Measured properties

According to lab measurements, In2S3 (film, 50 nm thick, atomic layer deposited) has a band gap of 2.7 eV.